Experimental results

As measured, SiO2 (high cristobalite (α-cristobalite in the source's naming)) is found to have a melting point of 1710 °C.

K (bcc) was studied experimentally, and its melting point equals 63 °C.

As measured, MgZn2 is found to have a melting point of 589 °C.

As measured, TiBr4 (cubic) is found to have a melting point of 39 °C.

SiI4 was studied experimentally, and its melting point equals 120.4 °C.

Ni (freezing point) was studied experimentally, and its melting point equals 1455 °C.

Cu2Sb (incongruent) was studied experimentally, and its melting point equals 587 °C.

As measured, CaSi is found to have a melting point of 1324 °C.

As measured, BaAl2Si2O8 (hexacelsian) is found to have a melting point of 1760 °C.

As measured, Li2CO3 is found to have a melting point of 733 °C.

Cu3Si (η (high-temperature, rhombohedral)) was studied experimentally, and its melting point equals 859 °C.

As measured, CdTe (F-43m, zincblende) is found to have a melting point of 1100 °C.

As measured, LiNbO3 (ferroelectric, trigonal) is found to have a melting point of 1260 °C.

As measured, CaCl2(H2O)2 is found to have a melting point of 176 °C.

Ta (Im-3m, bcc) was studied experimentally, and its melting point equals 3010 °C.

As measured, Th0.9Ge2 is found to have a melting point of 1600 °C.

KGa(PO3)4 was studied experimentally, and its melting point equals 710 °C.

MnO (Fm-3m, NaCl type) was studied experimentally, and its melting point equals 1875 °C.

As measured, V3Si (congruent) is found to have a melting point of 1925 °C.

As measured, PuF3 (tysonite type) is found to have a melting point of 1425 °C.

Sr (cubic) was studied experimentally, and its melting point equals 777 °C.

As measured, Y2O3 is found to have a melting point of 2380 °C.

YScO3 (Ia-3, cubic sesquioxide) was studied experimentally, and its melting point equals 2053 °C.

As measured, Na2HPO4(H2O)12 is found to have a melting point of 36.5 °C.

As measured, Al2O3 (R-3c, sapphire, whiskers) is found to have a melting point of 2080 °C.

Co2SiO4 (Mg2SiO4 type) was studied experimentally, and its melting point equals 1420 °C.

Na2SO4(H2O)10 (incongruent, to anhydrous salt and solution) was studied experimentally, and its melting point equals 32.383 °C.

SO3 (β) was studied experimentally, and its melting point equals 32.4 °C.

Ti3Al (close-packed hexagonal) was studied experimentally, and its melting point equals 1600 °C.

As measured, CaI2 (P-3m1) is found to have a melting point of 754 °C.

As measured, PBr3 is found to have a melting point of -40 °C.

As measured, S (monoclinic β) is found to have a melting point of 119 °C.